Li2ZnGeSe4 and Sr2MnGe2OS6 have gaps of 2.5 and 3.2 eV, respectively. AgAlGeSe4's gap is around 2.02 eV. What is the gap of SrZnGeS4? It is 3.63 eV.